Reported measurements

When YBa2Cu3O6.85 (orthorhombic, maximum Tc, oxygen content approximate) is measured, the superconducting temperature is 92 K.
Researchers measured MgB2 (polycrystal, explosively consolidated at 1000 C from Mg and amorphous B, no post-sintering) and found that its superconducting temperature is 38.5 K.
Researchers measured LuOsB2 (oP16 (LuRuB2 type)) and found that its superconducting temperature is 2.66 K.
Researchers measured Bi2Pt (β, hexagonal) and found that its superconducting temperature is 0.155 K.
Researchers measured PdBi2 (I4/mmm, β) and found that its superconducting temperature is 5 K.
When Rb2KC60 (fcc, sample No. 2 of same nominal composition) is measured, the superconducting temperature is 26.4 K.
When Na2CsC60 (powder, fcc, nominal composition, sample 1, 8% shielding fraction) is measured, the superconducting temperature is 10.5 K.
Researchers measured Eu0.75Ca0.25RbFe4As4 (P4/mmm, polycrystal, 1144-type, approximate onset of diamagnetism) and found that its superconducting temperature is 36 K.
Researchers measured In0.27Tl0.73 and found that its superconducting temperature is 3.64 K.
When Rb3C60 (Fm-3m, BiF3 type) is measured, the superconducting temperature is 28 K.
When Tl2Ba2CuO6 is measured, the superconducting temperature is 90 K.
When AuGa2 (Fm-3m, polycrystal, fluorite, transition midpoint, nominal composition, probably slightly Ga-rich, minor second phase) is measured, the superconducting temperature is 1.81 K.
When La0.87Sr0.13OFeAs is measured, the superconducting temperature is 25.6 K.
Researchers measured ErRh4B4 (tetragonal, re-entrant, ferromagnetic at lower temperature) and found that its superconducting temperature is 8.7 K.
Researchers measured La1.895Sr0.105CuO4 (16O sample) and found that its superconducting temperature is 27.8 K.
When Eu1.4Ce0.6RuSr2Cu2O10 (oxygen deficient, O10-delta) is measured, the superconducting temperature is 32 K.
When GeIr (Pnma, B13, MnP type) is measured, the superconducting temperature is 4.7 K.
Researchers measured Nb10Mo35Ru35Rh10Pd10 (hexagonal) and found that its superconducting temperature is 5.58 K.
When PbMo6S8 is measured, the superconducting temperature is 13.3 K.
When CaC6 (graphite intercalation compound) is measured, the superconducting temperature is 11.5 K.
Researchers measured In0.62Tl0.38 and found that its superconducting temperature is 2.76 K.
Researchers measured Ti0.4V0.5Ta0.1 and found that its superconducting temperature is 6.7 K.
When Ba2YCu3O6.9 (Pmmm, orthorhombic oxygen-deficient perovskite, approximate, measured on multiphase sample containing this phase) is measured, the superconducting temperature is 94 K.
Researchers measured Sc5Re24 (Ti5Re24 type) and found that its superconducting temperature is 2.2 K.